Experimental results

Q: What thermal conductivity has been measured for Ba0.2Sr0.8PbO3 (perovskite, 680 K)?
A: 1.8 W/(m K).

Q: What thermal conductivity has been measured for SnSe (Pnma, lattice part, near-stoichiometric crystal, 298 K)?
A: 1.8 W/(m K).